Measurements on CoO (polycrystal, cubic, isotropic average from single-crystal data, 293 K) yield a shear modulus of 70 GPa.
Measurements on SiO2 (amorphous, fused quartz) yield a shear modulus of 33.4 GPa.